Measurements on Li2Se (powder, 298.15 K) yield a formation enthalpy of -442 kJ/mol. By experiment, one obtains for Ho2O3 (Ia-3, C-type cubic (bixbyite), 298 K) a formation enthalpy of -1900 kJ/mol. Measurements on Na3AlF6 (cryolite, 298 K) yield a formation enthalpy of -3310 kJ/mol. Measurements on Ca5(IO6)2 (298 K) yield a formation enthalpy of -3830 kJ/mol. Measurements on NbF5 (298 K) yield a formation enthalpy of -1810 kJ/mol. Measurements on CdSeO3 (mean for alpha and beta polymorphs, 298.15 K) yield a formation enthalpy of -585 kJ/mol. Measurements on Ce(SO4)2 (orthorhombic, 298 K) yield a formation enthalpy of -2340 kJ/mol. Measurements on PuCl3 (P63/m, 298 K) yield a formation enthalpy of -961 kJ/mol. Measurements on FeSi2.33 (α) yield a formation enthalpy of -59 kJ/mol. Measurements on TeBr4 (298.15 K) yield a formation enthalpy of -178 kJ/mol. By experiment, one obtains for CuH (298.15 K) a formation enthalpy of 33 kJ/mol. Measurements on Cu2O (Pn-3m, cuprite, 298 K) yield a formation enthalpy of -171 kJ/mol. By experiment, one obtains for PbCO3 (298 K) a formation enthalpy of -699 kJ/mol. By experiment, one obtains for ZnSe (α, 298.15 K) a formation enthalpy of -178 kJ/mol. By experiment, one obtains for CsCl (298 K) a formation enthalpy of -433 kJ/mol. Measurements on SrWO4 (298 K) yield a formation enthalpy of -1640 kJ/mol. Measurements on (NH4)2SiF6 (298 K) yield a formation enthalpy of -2680 kJ/mol. By experiment, one obtains for Rb2U2O7 (298.15 K) a formation enthalpy of -3230 kJ/mol. By experiment, one obtains for HBO2 (β, monoclinic, 298 K) a formation enthalpy of -794 kJ/mol. Measurements on C (Fd-3m, diamond, from graphite, difference of tabulated enthalpies, 298 K) yield a formation enthalpy of 1.9 kJ/mol. Measurements on AlBr3 yield a formation enthalpy of -506 kJ/mol. Measurements on MgB12 (298 K) yield a formation enthalpy of -222 kJ/mol. Measurements on ZnAl2O4 (cubic, 298 K) yield a formation enthalpy of -2070 kJ/mol. By experiment, one obtains for LaPt (298 K) a formation enthalpy of -199 kJ/mol. By experiment, one obtains for MgTe (hexagonal, 298 K) a formation enthalpy of -209 kJ/mol. By experiment, one obtains for Co2SiO4 (olivine, 298.15 K) a formation enthalpy of -1410 kJ/mol. Measurements on Ni6P5 (298 K) yield a formation enthalpy of -628 kJ/mol. Measurements on S (monoclinic, 298 K) yield a formation enthalpy of 0.3 kJ/mol. By experiment, one obtains for UO2Br2(H2O) (298.15 K) a formation enthalpy of -1460 kJ/mol. Measurements on NaOCN (cyanate) yield a formation enthalpy of -405 kJ/mol. By experiment, one obtains for ZnS (298 K) a formation enthalpy of -201 kJ/mol. By experiment, one obtains for ZnO (hexagonal, 298 K) a formation enthalpy of -351 kJ/mol.